Experiment gives NiSO4(H2O)6 (at 656.3 nm, in the basal plane) a refractive index of 1.5078.
Experiments find that NaCl (wavelength not stated; infrared window material) has a refractive index of 1.54.
Experiments find that Mg2Ca5O(SiO3)6 (at 589 nm, least principal value) has a refractive index of 1.621.
Experiment gives KAg(CN)2 (P-31c, at 589 nm, trigonal (F5_10), in the basal plane) a refractive index of 1.4915.
Experiment gives Na2B4O7(H2O)5 (at 589 nm, tincalconite, along c) a refractive index of 1.474.
Experiments find that ZrO2 (film, at 400 nm, substrate 250 C, packing density 0.82) has a refractive index of 2.11.
Experiments find that Be3Al2Si6O18 (at 589 nm, beryl, flux-grown synthetic emerald, in the basal plane) has a refractive index of 1.566.
Experiment gives YF3 (film, near-infrared) a refractive index of 1.4.
Experiment gives NaCe(SO4)2(H2O) (crystals described as biaxial positive, least principal value) a refractive index of 1.57.
Experiments find that C (Fd-3m, at 177 nm, diamond) has a refractive index of 3.5.
Experiment gives CuPbFeOH(PO4)2(H2O)1 (at 589 nm, least principal value) a refractive index of 1.9.
Experiment gives CaHPO4(H2O)2 (Cc, at 589 nm, brushite, least principal value) a refractive index of 1.539.